{"formula": "MnO (nonstoichiometric, undoped, drift, 1473 K)", "source": "experimental", "hole mobility [cm²/(V s)]": 0.15}
{"formula": "LaCuOSe (film, epitaxial, undoped, p-type, Hall)", "source": "experimental", "hole mobility [cm²/(V s)]": 8}
{"formula": "BiCuSeO (P4/nmm, 1e+18 carriers per cm³, undoped, p-type, 298 K)", "source": "experimental", "hole mobility [cm²/(V s)]": 22}
{"formula": "Pb0.983Eu0.017Se (film, 2.3e+17 carriers per cm³, p-type, epilayer on BaF2, Se enriched, Hall coefficient at 1 T, Hall, 300 K)", "source": "experimental", "hole mobility [cm²/(V s)]": 290}
{"formula": "Hg0.77Cd0.23Te (film, 2e+16 carriers per cm³, p-type, approximate, grown on Si-based substrate, Hall, 77 K)", "source": "experimental", "hole mobility [cm²/(V s)]": 200}
{"formula": "SiC (6H, 300 K)", "source": "experimental", "hole mobility [cm²/(V s)]": 80}
{"formula": "GaN (film, 3.1e+17 carriers per cm³, p-type, uniformly Mg-doped, on silicon)", "source": "experimental", "hole mobility [cm²/(V s)]": 13.3}
{"formula": "InP (majority carrier, 298 K)", "source": "experimental", "hole mobility [cm²/(V s)]": 150}
{"formula": "GeSe2 (amorphous, at 10^3 V/cm, dispersive transport, drift, 298 K)", "source": "experimental", "hole mobility [cm²/(V s)]": 0.04}
{"formula": "Al0.5In0.5Sb (298 K)", "source": "experimental", "hole mobility [cm²/(V s)]": 80}
{"formula": "SiC (1e+15 carriers per cm³, approximate, p-type, colourless sublimation-grown hexagonal platelets)", "source": "experimental", "hole mobility [cm²/(V s)]": 50}
{"formula": "GaAs (film, 7.4e+18 carriers per cm³, p-type, Zn-doped, 1.0 um (100) heteroepitaxial film on oxide)", "source": "experimental", "hole mobility [cm²/(V s)]": 84}